Measured properties

LiBr (Fm-3m, NaCl type, adiabatic, 300 K) | lab-measured | elastic constant C44 19 GPa
Si (Fd-3m, diamond cubic) | lab-measured | elastic constant C44 80 GPa